## Bi2S3 (at 420 nm, bismuthinite, minimum)
Lab-measured results
reflectance: 40 %

## CdS (P63mc, at 580 nm, greenockite, polished section)
Lab-measured results
reflectance: 18.7 %

## Cr (film, at 400 nm, normal incidence, mirror coating)
Lab-measured results
reflectance: 58 %

## Cu (film, at 10000 nm)
Lab-measured results
reflectance: 98.2 %

## MoS2 (at 589 nm, molybdenite, along c)
Lab-measured results
reflectance: 19 %

## Cr (at 9000 nm)
Lab-measured results
reflectance: 93 %

## Rh (at 3000 nm, specular, Heraeus data)
Lab-measured results
reflectance: 95 %

## Au (film, at 800 nm, freshly evaporated opaque coating)
Lab-measured results
reflectance: 95 %

## CoAsS (cobaltite, orthorhombic, visible light)
Lab-measured results
reflectance: 51 %

## FeCO3 (at 22000 nm, siderite, natural crystal, along c)
Lab-measured results
reflectance: 5.7 %

## AuSb2 (at 546 nm, aurostibite)
Lab-measured results
reflectance: 61 %

## PdBi (at 700 nm, sobolevskite, R1, lower reflectance of anisotropic grain)
Lab-measured results
reflectance: 60.8 %

## CdTe (at 13780 nm)
Lab-measured results
reflectance: 20 %

## Cu (at 1750 nm)
Lab-measured results
reflectance: 96 %

## Co (at 476.8 nm, along c)
Lab-measured results
reflectance: 61.8 %

## Mn3Al2Si3O12 (at 589 nm, spessartine)
Lab-measured results
reflectance: 8.3 %